Values from experiment

In the laboratory, AlN (P63mc, wurtzite) shows a Vickers or Knoop hardness of 11.77 GPa.
In the laboratory, ThC (Fm-3m, rock salt) shows a Vickers or Knoop hardness of 9.807 GPa.
In the laboratory, ThN (Fm-3m, rock salt) shows a Vickers or Knoop hardness of 5.88 GPa.
In the laboratory, NbN (Fm-3m, rock salt) shows a Vickers or Knoop hardness of 13.73 GPa.
According to lab measurements, MoSi2 (I4/mmm, C11b) has a Vickers or Knoop hardness of 12.36 GPa.